Be3Al2Si6O18 | measured | density 2.66 g/cm³
AgTe (empressite) | measured | density 7.61 g/cm³
TaC (cubic, theoretical density) | measured | density 14.5 g/cm³
KHo(SO4)2(H2O)2 | measured | density 3.075 g/cm³
Cs4GeP4Se12 (orthorhombic, calculated from X-ray cell) | measured | density 4.139 g/cm³
Sn (white tin, tetragonal, 298 K) | measured | density 7.31 g/cm³
MgAlBO4 (sinhalite, calculated from X-ray cell) | measured | density 3.446 g/cm³
Y2O3 (cubic, theoretical density) | measured | density 5.03 g/cm³
B10.4C (boron-rich limit of homogeneity range) | measured | density 2.465 g/cm³
PbS (Fm-3m, galena) | measured | density 7.658 g/cm³
K3Na(SO4)2 | measured | density 2.7 g/cm³
KLiMn2Si4O12 (C2/m, norrishite 1M, measured specific gravity) | measured | density 3.25 g/cm³